Reported measurements

compound & method & unit cell \\
\hline
CoSe (P63/mmc, freboldite) & experiment & a = 3.632 Å, c = 5.301 Å \\
Rb2Pd(CN)4(H2O) & experiment & a = 10.01 Å, b = 13.74 Å, c = 7.44 Å \\
Al69.5Pd20Os10.5 (2/1 cubic approximant) & experiment & a = 20 Å \\
B (R-3m, β-rhombohedral) & experiment & c = 23.8 Å \\
VTe (NiAs type) & experiment & a = 3.942 Å, c = 6.126 Å \\
CuAl2 (tetragonally distorted C1 type, metastable modification) & experiment & a = 5.71 Å, c = 5.77 Å \\
RbSH (Fm-3m, β (B1), 470 K) & experiment & a = 6.93 Å \\
Mg3Al2N4 (hexagonal) & experiment & a = 3.287 Å, c = 10.75 Å \\
Au0.075Cu0.925 & experiment & a = 3.664 Å \\
Ca4Na6(SO4)6F2 (apatite) & experiment & a = 9.39 Å, c = 6.89 Å \\
Zr0.91Ce0.09O2 (ceramic, monoclinic, nominal composition, coexisting with tetragonal phase, 298 K) & experiment & a = 5.205 Å, b = 5.215 Å, c = 5.378 Å \\
MgSO4(H2O)7 (epsomite) & experiment & a = 11.94 Å, b = 12.03 Å, c = 6.87 Å \\
La2FeCoO6 (powder, monoclinic double perovskite) & experiment & a = 5.566 Å, b = 5.501 Å, c = 9.666 Å \\
MnBi (P63/mmc, film, NiAs type, low-temperature phase) & experiment & a = 4.288 Å, c = 6.122 Å \\
Pb2Cl3(OH) (penfieldite) & experiment & a = 11.28 Å \\
Tb2RuB6 (powder, Y2ReB6 type) & experiment & a = 9.18 Å, b = 11.541 Å, c = 3.665 Å \\